Laboratory data

As measured, Bi (film, electrodeposited, bath with citric acid and glycerol) is found to have a microindentation hardness of 60 kgf/mm².

As measured, Ge is found to have a microindentation hardness of 1000 kgf/mm².

As measured, Mn0.26Cr0.49S (Fm-3m, α, quenched solid solution) is found to have a microindentation hardness of 450 kgf/mm².

As measured, Th2S3 (ceramic, sintered, 30 g load) is found to have a microindentation hardness of 539 kgf/mm².

Mg2Si (293 K) was studied experimentally, and its microindentation hardness equals 457 kgf/mm².

As measured, MnS (cubic, phase in steel inclusions) is found to have a microindentation hardness of 170 kgf/mm².

SiO2 (quartz) was studied experimentally, and its microindentation hardness equals 1600 kgf/mm².

As measured, Ti5Si3 (hexagonal, 100 g load) is found to have a microindentation hardness of 986 kgf/mm².